Values from experiment

## NiCl2(H2O)6
Measured results
density: 1.9 g/cm³

## Mg3SiO4F2 (fluor-norbergite)
Measured results
density: 3.194 g/cm³

## Cr2(SO4)3 (powder)
Measured results
density: 3.012 g/cm³

## ZnSO4(H2O)7 (P212121, orthorhombic)
Measured results
density: 1.957 g/cm³